Values from experiment

According to lab measurements, KH2PO4 (ferroelectric orthorhombic, below Curie temperature, for O-H) has a bond length of 1.1 Å. According to lab measurements, Bi2Te3 (longer bond, to central Te(II) layer, for Bi-Te) has a bond length of 3.2 Å.